According to lab measurements, GaAs (thermal energy, for Cr, 296 K) has a defect level below the conduction band of 0.66 eV.
In the laboratory, GaN (film, acceptor, optical absorption threshold, for Mn) shows a defect level below the conduction band of 1.9 eV.
According to lab measurements, Si (acceptor, second (upper) level, -/2-, for Zn) has a defect level below the conduction band of 0.55 eV.
According to lab measurements, Si (electron-irradiated n-type, for phosphorus-vacancy pair (E-center)) has a defect level below the conduction band of 0.471 eV.